What is the band gap of Tl4GeSe4? It is about 1.6 eV.

The band gap of Ge3Rh5 is 0 eV, as it is metallic.